Measured properties

Si (donor, for Sr) was studied experimentally, and its defect level below the conduction band equals 0.62 eV.
Si (nitrogen-related level, float-zone n-type annealed at 750 C, for N) was studied experimentally, and its defect level below the conduction band equals 0.5 eV.
GaAs (for As antisite-As vacancy pair) was studied experimentally, and its defect level below the conduction band equals 0.35 eV.
Sn (gray, α, donor, for Sb) was studied experimentally, and its defect level below the conduction band equals 0.004 eV.
As measured, SiC (P63mc, 4H, for V) is found to have a defect level below the conduction band of 1.1 eV.
As measured, Si (acceptor, substitutional, quenched sample, for Rh) is found to have a defect level below the conduction band of 0.32 eV.
As measured, Ge (second acceptor level (2-/-) of E centre, free energy of ionisation, for Bi-vacancy pair, 220 K) is found to have a defect level below the conduction band of 0.2 eV.
SiC (P63mc, 6H, acceptor, deep Cr3 level, for Cr) was studied experimentally, and its defect level below the conduction band equals 0.54 eV.
As measured, GaP (F-43m, zincblende, shallow donor, Ga site, for Li) is found to have a defect level below the conduction band of 0.061 eV.
As measured, Si (acceptor, negatively charged complex, after electron irradiation, for vacancy-oxygen complex V-O (A-center)) is found to have a defect level below the conduction band of 0.17 eV.
Si (for Sc) was studied experimentally, and its defect level below the conduction band equals 0.5 eV.
SiO2 (amorphous, film, electron trapped at neutral vacancy, approximate, thermal activation energy including lattice relaxation, for O vacancy) was studied experimentally, and its defect level below the conduction band equals 0.4 eV.
As measured, Si (n-type epitaxial, for phosphorus-vacancy pair) is found to have a defect level below the conduction band of 0.46 eV.
As measured, ZnO (acceptor, Cu on Zn site, ground state, for Cu) is found to have a defect level below the conduction band of 0.2 eV.
As measured, GaP (second acceptor, substitutional, for Fe) is found to have a defect level below the conduction band of 0.26 eV.
As measured, Si (acceptor, E-center, for phosphorus-vacancy complex) is found to have a defect level below the conduction band of 0.4 eV.
Si (for Ba) was studied experimentally, and its defect level below the conduction band equals 0.032 eV.
Si (acceptor, for Au-Fe pair) was studied experimentally, and its defect level below the conduction band equals 0.35 eV.
Si (double donor, 0/++ two-electron occupancy level, negative U, for thermal donor TD1 (oxygen-related)) was studied experimentally, and its defect level below the conduction band equals 0.32 eV.
As measured, Si (Se2 centre, Se-implanted and annealed at 1200 C, for Se2) is found to have a defect level below the conduction band of 0.19 eV.
Ge (donor-like, for vacancy-oxygen complex) was studied experimentally, and its defect level below the conduction band equals 0.21 eV.
As measured, Si (donor ionisation energy, for Sb) is found to have a defect level below the conduction band of 0.039 eV.
Si (p-type Si, for Ti) was studied experimentally, and its defect level below the conduction band equals 0.24 eV.
As measured, Si (acceptor, for interstitial carbon-substitutional carbon pair (CiCs)) is found to have a defect level below the conduction band of 0.17 eV.